Gap
- RuSb2: 0.3 eV
- SrRu4Sb12: 0 eV
- Mo3Ru: 0 eV
- RuP4: 0.38 eV